Values from experiment

Experiments find that LiMgN (Fm-3m, antifluorite, Li and Mg disordered on the F site) has a unit cell of a = 4.97 Å.

Experiment gives PuFe2 (Fd-3m, Cu2Mg type) a unit cell of a = 7.178 Å.

Experiment gives EuCrO3 (perovskite, cubic or pseudocubic cell) a unit cell of a = 3.803 Å.

Experiment gives GdCu9.2Mn1.8 (Ce(Mn,Ni)11 type) a unit cell of a = 8.314 Å, c = 4.916 Å.

Experiment gives CoSn (P6/mmm, CoSn type (B35)) a unit cell of a = 5.28 Å, c = 4.26 Å.

Experiments find that KBrO3 (R3m) has a unit cell of a = 6.014 Å, c = 8.156 Å.

Experiment gives K2NbOF5(KHF2) (monoclinic) a unit cell of a = 8.82 Å, b = 14.02 Å, c = 6.82 Å.

Experiments find that Ba3Lu4O9 has a unit cell of a = 6.022 Å, c = 24.77 Å.

Experiments find that Pb2Dy8Si6O26 (apatite) has a unit cell of a = 9.47 Å, c = 6.87 Å.

Experiments find that MgHg (Pm-3m, B2) has a unit cell of a = 3.448 Å.

Experiments find that RaF2 (Fm-3m, CaF2 type) has a unit cell of a = 6.38 Å.

Experiment gives La0.7Gd0.3Fe0.9Co0.1O3 (powder, orthorhombic perovskite, nanocrystalline, crystallite size about 29 nm) a unit cell of a = 5.531 Å, b = 7.843 Å, c = 5.545 Å.